Measured properties

## YCl3(H2O)6 (monoclinic)
Experimental results
monoclinic angle β: 93.709 °

## Na3LiTi2(Si2O6)2O2(H2O)2 (lintisite)
Experimental results
monoclinic angle β: 91 °

## Ti(AlBr4)2
Experimental results
monoclinic angle β: 92 °

## LiK2BP2O8 (monoclinic)
Experimental results
monoclinic angle β: 95.043 °

## Mg2Na3P5O16
Experimental results
monoclinic angle β: 90.15 °

## Te8O10(PO4)4
Experimental results
monoclinic angle β: 92.99 °

## Al4(PO4)3(OH)3 (trolleite)
Experimental results
monoclinic angle β: 100 °

## (NH4)2MoO2S2 (monoclinic)
Experimental results
monoclinic angle β: 130.16 °